Laboratory data

Pb0.5Sb0.25Au0.25 (amorphous, liquid-quenched metallic glass) | experimental | superconducting temperature 5 K